Laboratory data

As measured, NbC0.83 (ordered Nb6C5, ordered) is found to have a superconducting temperature of 7.3 K.

As measured, Hg (solid, mean isotopic mass 200.7) is found to have a superconducting temperature of 4.15 K.

As measured, Tl2Ba2Ca2Cu3O10 (Tl-2223, diamagnetic onset, in 0.5 G field along c) is found to have a superconducting temperature of 118 K.

As measured, La1.8Sr0.2CuO4 (I4/mmm, K2NiF4 type, resistive midpoint, oxygen-annealed) is found to have a superconducting temperature of 36.2 K.

Bi2Sr2CaCu2O8 (approximate, near-optimal oxygen content) was studied experimentally, and its superconducting temperature equals 90 K.

As measured, Nb3Sn (Pm-3n, A15, bronze-processed wire filaments, reacted 750 C/138 h) is found to have a superconducting temperature of 17.9 K.

As measured, La3Se4 (read from a figure) is found to have a superconducting temperature of 7.6 K.

As measured, ErNi1.96Fe0.04B2C (zero applied field) is found to have a superconducting temperature of 7.3 K.

YBa2Cu3O7 (film, orthorhombic perovskite (123), on SrTiO3 substrate, oxygen content about 7) was studied experimentally, and its superconducting temperature equals 77 K.

Hg0.97Tl0.03 was studied experimentally, and its superconducting temperature equals 4.109 K.

AuGa (B31) was studied experimentally, and its superconducting temperature equals 1.2 K.

As measured, LaFeAsO0.89F0.11 (P4/nmm, 1111) is found to have a superconducting temperature of 26 K.

Tl2Ba2Ca2Cu3O10 (polycrystal) was studied experimentally, and its superconducting temperature equals 129 K.

NbN (Fm-3m, polycrystal, delta, B1 (rock-salt), nitrided foil, N/Nb not measured, transition width 0.4 K) was studied experimentally, and its superconducting temperature equals 16.28 K.

As measured, V3Ga (Pm-3n, A15) is found to have a superconducting temperature of 13.8 K.

As measured, U0.985La0.015Be13 is found to have a superconducting temperature of 0.57 K.